CsGaSnS4's band gap is about 3.02 eV.

The conduction band of SnS lies 1.08 eV above its valence band.